Task: give the experimental result for LiF (for Li-F, 280 K).
Answer: bond length 2.008 Å